Experimental results

| composition | static permittivity, lab-measured |
|---|---|
| NH4I (Fm-3m, NaCl structure) | 9.8 |
| Al2O3 (R-3c, corundum, in the basal plane, 570 K) | 9.66 |